Values from experiment

formula & method & density [g/cm³] \\
\hline
Sn (grey, diamond) & experiment & 5.76 \\
Se (amorphous, red amorphous) & experiment & 4.26 \\
Pb(SCN)2 (monoclinic) & experiment & 3.82 \\
NbSe2 (P-6m2, layered hexagonal) & experiment & 6.28 \\
GaN (wurtzite) & experiment & 6.15 \\
BiSeI (Pnma, 298 K) & experiment & 7.16 \\
GaF3 (trigonal, heated in F2 at 630 C) & experiment & 4.47 \\
Al15Mn3Si2 (Pm-3, cubic α(MnSi)) & experiment & 3.55 \\